Reported measurements

formula, source, bond length [Å]
"RbCl (Fm-3m, NaCl type, for Rb-Cl)", experimental, 3.29
"Al2SiO5 (andalusite, mean over the five bonds of site Al2, for Al-O)", experimental, 1.836
"Ba2CuF6 (shortest equatorial bonds of elongated CuF6 octahedron, for Cu-F)", experimental, 1.85
"CdSe (F-43m, zincblende, from the lattice constant, for Cd-Se)", experimental, 2.62
"MnF3 (shortest of three Jahn-Teller distorted distances, for Mn-F)", experimental, 1.79
"(NH4)3ZrF7 (Fm-3m, F(1) site, disordered ZrF7 ion, for Zr-F)", experimental, 2
"Fe2Al8.67O6(OH)2(SiO4)4 (C2/m, staurolite, for Si-O)", experimental, 1.641
"CuF2 (rutile type, the other two bonds of the octahedron, for Cu-F)", experimental, 2.27
NaK5Cl2(S2O6)2 (for S-S), experimental, 2.08
"Mg3Al2(SiO4)3 (pyrope, for Al-O)", experimental, 1.887
"NH4IO3 (one of three inequivalent bonds, for I-O)", experimental, 1.84
"Fe90Zr10 (amorphous, annealed at 623 K, longer of two fitted subshells, for Zr-Zr, 298 K)", experimental, 3.26
"NiSb2 (Pnnm, marcasite/loellingite type, four of the six cation-anion bonds, for Ni-Sb, 298 K)", experimental, 2.538
"Ru2Si3 (Pbcn, orthorhombic Ru2Ge3 type, shortest of several inequivalent distances, for Ru-Si)", experimental, 2.319
"NaAlSi3O8 (high albite (feldspar), mean of 4 bonds, T2o site, for (Al0.25Si0.75)-O)", experimental, 1.641
"AgBr (NaCl type, for Ag-Br)", experimental, 2.89
"Ce4.8Ga3.2 (P4/ncc, Ba5Si3 type, for Ga-Ga)", experimental, 2.67
"Nd0.5Ca0.4Sr0.1MnO3 (Pnma, powder, orthorhombic perovskite, for Mn-O, 298 K)", experimental, 1.95
"LiPN2 (I-42d, chalcopyrite, for P-N)", experimental, 1.64
"FeAsO4(H2O)2 (scorodite, for As-O)", experimental, 1.68
"TiFeSi (Ima2, ordered Fe2P-type superstructure, orthorhombic, shortest Fe-Si distance, for Fe-Si)", experimental, 2.34
"Mn2TiO4 (P4322, α, tetragonal distorted spinel, octahedral Ti site, for Ti-O, 298 K)", experimental, 2.03
"Mn (β, for Mn-Mn)", experimental, 2.37
"CaCl2 (deformed rutile, for Ca-Cl)", experimental, 2.73